[lab-measured] YSr2Cu3O7 (P4/mmm, 123, maximum Tc; O7-delta): superconducting temperature = 63 K
[lab-measured] Ge0.29Nb0.71: superconducting temperature = 6 K
[lab-measured] URu2Si2 (approximate, sample dependent): superconducting temperature = 1 K
[lab-measured] Ti (bulk): superconducting temperature = 0.42 K